{"formula": "CaSe (Fm-3m, rock-salt, for Ca-Se)", "source": "measured", "bond length [Å]": 2.96}
{"formula": "SrSnO3 (Pm-3m, perovskite, for Sn-O)", "source": "measured", "bond length [Å]": 2.02}